Measured properties

## Ta85Pt15 (Pm-3n, A15)
Measured results
superconducting temperature: 0.4 K

## Ag7F0.25N0.75O10.25
Measured results
superconducting temperature: 0.9 K

## Bi2Sr2CaCu2O8 (overdoped with excess oxygen, hole concentration p = 0.180)
Measured results
superconducting temperature: 86.5 K

## La3Se4 (I-43d, Th3P4 type)
Measured results
superconducting temperature: 7.8 K

## Bi (film, thin film, usually condensed at low temperature)
Measured results
superconducting temperature: 6.17 K

## Hg0.7Pb0.3Ba2Ca2Cu3O8 (P4/mmm, tetragonal)
Measured results
superconducting temperature: 130 K

## Ti86.9Nb4.9Fe8.2 (as-quenched from 900 C, read from plot)
Measured results
superconducting temperature: 4.4 K

## Pd2As (β)
Measured results
superconducting temperature: 1.71 K

## YBa2Cu3O6.43 (ortho-II, transition width 7 K)
Measured results
superconducting temperature: 39 K

## Nb5Ga3
Measured results
superconducting temperature: 1.35 K

## CsTb2Fe4As4O2 (I4/mmm, 12442 type, maximum Tc)
Measured results
superconducting temperature: 33 K

## Nb0.83Sb0.17 (Pm-3n, A15)
Measured results
superconducting temperature: 1.95 K